Values from experiment

Task: give the experimental result for Cu (99.999+% pure, 300 K).
Answer: thermal conductivity 3.98 W/(cm K)